Experiments find that (Ca2SiO4)6(H2O)7 (298 K) has a formation enthalpy of -15990 kJ/mol.
Experiment gives Pd(CN)2 (298 K) a formation enthalpy of 205.4 kJ/mol.
Experiment gives Co(OH)2 (trigonal) a formation enthalpy of -541 kJ/mol.
Experiment gives PbS (Fm-3m, galena, 298 K) a formation enthalpy of -100.4 kJ/mol.
Experiment gives ZnCO3 (smithsonite, 298 K) a formation enthalpy of -812.5 kJ/mol.
Experiments find that NiS has a formation enthalpy of -79 kJ/mol.
Experiments find that C (Fd-3m, diamond, from graphite, difference of tabulated enthalpies, 298 K) has a formation enthalpy of 1.9 kJ/mol.
Experiments find that NaCl (298 K) has a formation enthalpy of -411.4 kJ/mol.